Reported measurements

In the laboratory, Ge (Fd-3m, diamond, near band gap wavelength) shows a refractive index of 4.2.
In the laboratory, NaCl (rock salt, infrared window) shows a refractive index of 1.52.
According to lab measurements, SrHPO4 (at 589 nm, α, greatest principal value) has a refractive index of 1.624.
According to lab measurements, GaP (polycrystal, at 1030 nm, Se- or Te-doped, n~1e18 cm-3, 87 K) has a refractive index of 3.07.
In the laboratory, NH2SO3H (Pbca, at 546.1 nm, greatest principal value) shows a refractive index of 1.568.
In the laboratory, KAlSi3O8 (C2/m, at 589 nm, sanidine, greatest principal value) shows a refractive index of 1.528.
According to lab measurements, CuInS2 (at 900 nm, along c) has a refractive index of 2.7713.
In the laboratory, CsI (undoped, at emission maximum, 310 or 420 nm) shows a refractive index of 1.95.
According to lab measurements, AlSb (long-wavelength electronic limit) has a refractive index of 3.14.
According to lab measurements, NiSO4(H2O)6 (at 589 nm, retgersite (tetragonal, α), in the basal plane) has a refractive index of 1.5109.
According to lab measurements, MnSiO3 (at 589 nm, rhodonite, middle principal value) has a refractive index of 1.728.
According to lab measurements, KAl2OH(PO4)2(H2O)2 (at 589 nm, middle principal value) has a refractive index of 1.564.
According to lab measurements, GaP (F-43m, zincblende, wavelength between 540 and 590 nm) has a refractive index of 3.452.
In the laboratory, Mg3Si2O5(OH)4 (at 589 nm, chrysotile) shows a refractive index of 1.55.
In the laboratory, Ca2Mg5Si8O22(OH)2 (at 589 nm, tremolite, natural mineral, middle principal value) shows a refractive index of 1.6125.
In the laboratory, Fe7Si8O22(OH)2 (C2/m, at 589 nm, grunerite, least principal value) shows a refractive index of 1.685.
According to lab measurements, Mg1.64Fe1.36(PO4)2(OH)0.15(H2O)7.85 (C2/m, at 589 nm, baricite, greatest principal value) has a refractive index of 1.595.
In the laboratory, PdCl2 (at 589 nm, PdCl2 type, least principal value) shows a refractive index of 2.145.
In the laboratory, K2Ca2(SO4)3 (at 589 nm, calcium langbeinite, greatest principal value) shows a refractive index of 1.527.
According to lab measurements, KNO3 (Pnma, at 397 nm, niter, middle principal value) has a refractive index of 1.5385.
In the laboratory, CaTiSiO5 (at 589 nm, sphene, middle principal value) shows a refractive index of 1.907.
According to lab measurements, ZnS (F-43m, at 656 nm, sphalerite, 286 K) has a refractive index of 2.3461.
In the laboratory, Rb2SeO4 (at 589 nm, orthorhombic, greatest principal value) shows a refractive index of 1.5582.
In the laboratory, SiO2 (at 6000 nm, quartz, in the basal plane) shows a refractive index of 1.32.